Measured properties

Experiments find that Mo2BC (Mo2BC type, oC16) has a superconducting temperature of 7 K.
Experiment gives V3Au (Pm-3n, A15, approximate, after heat treatment at 1000 C and 600 C) a superconducting temperature of 2.2 K.
Experiments find that Nb (bcc) has a superconducting temperature of 9.2 K.
Experiment gives Nb3Rh0.98Co0.02 (Pm-3n, Cr3Si type) a superconducting temperature of 2.28 K.
Experiments find that YBa2Cu3O7 (onset) has a superconducting temperature of 90.5 K.
Experiment gives BaCsFe4As4 (possibly 122 structure) a superconducting temperature of 26 K.
Experiment gives TlSr2CaCu2O6.8 a superconducting temperature of 68 K.
Experiments find that V3Ga (Pm-3n, A15, order parameter 0.98, 1250 °C slow cooled) has a superconducting temperature of 15.1 K.